Measured properties

Li2ZrO3 (298 K) by measurement -> standard entropy 91.6 J/(mol K)
MgCO3(H2O)3 (nesquehonite, 298 K) by measurement -> standard entropy 195.6 J/(mol K)
KNO3 (niter, 298 K) by measurement -> standard entropy 133 J/(mol K)
CeO2 (298 K) by measurement -> standard entropy 61.5 J/(mol K)
Fe2SiO4 (Pnma, fayalite, 298.15 K) by measurement -> standard entropy 148.1 J/(mol K)
Ca3SiO5 (hatrurite, 298 K) by measurement -> standard entropy 168.6 J/(mol K)
CaSiO3 (pseudo-wollastonite, 298 K) by measurement -> standard entropy 87.36 J/(mol K)
Ge (cubic) by measurement -> standard entropy 31 J/(mol K)
TiH2 (cubic, 298 K) by measurement -> standard entropy 30 J/(mol K)
Sn (grey, 298 K) by measurement -> standard entropy 44 J/(mol K)
Fe (native iron, 298 K) by measurement -> standard entropy 27.32 J/(mol K)
Mg (298 K) by measurement -> standard entropy 32 J/(mol K)
BaCl2 (298.15 K) by measurement -> standard entropy 125.52 J/(mol K)
Al(OH)3 (P21/c, gibbsite (hydrargillite), 298 K) by measurement -> standard entropy 70.07 J/(mol K)
CaSO4 (anhydrite, 298 K) by measurement -> standard entropy 106.7 J/(mol K)
HgO (yellow, 298 K) by measurement -> standard entropy 71.13 J/(mol K)
Ca12Al14O33 (298 K) by measurement -> standard entropy 1046.8 J/(mol K)
Th3N4 (hexagonal, 298 K) by measurement -> standard entropy 182.8 J/(mol K)
UO3 (β, 298.15 K) by measurement -> standard entropy 96.32 J/(mol K)
PtS2 (hexagonal, 298 K) by measurement -> standard entropy 74.7 J/(mol K)
PbCO3 (298 K) by measurement -> standard entropy 130.96 J/(mol K)
RbBr (Fm-3m, B1, 298 K) by measurement -> standard entropy 108.2 J/(mol K)
GaBr3 by measurement -> standard entropy 167 J/(mol K)
WC (298 K) by measurement -> standard entropy 34.7 J/(mol K)
InCl3 (298 K) by measurement -> standard entropy 141 J/(mol K)
ZnSiP2 (integrated from measured Cp, 298 K) by measurement -> standard entropy 83.6 J/(mol K)
CaAl2Si2O8 (anorthite, synthetic, no configurational entropy added, 298 K) by measurement -> standard entropy 199 J/(mol K)
Fe4N (cubic, 298 K) by measurement -> standard entropy 155.6 J/(mol K)
Nb (bcc, marked uncertain, 298 K) by measurement -> standard entropy 36.5 J/(mol K)
TiF3 (298 K) by measurement -> standard entropy 87.86 J/(mol K)
Sn (298 K) by measurement -> standard entropy 51 J/(mol K)
CuSO4(H2O) by measurement -> standard entropy 150 J/(mol K)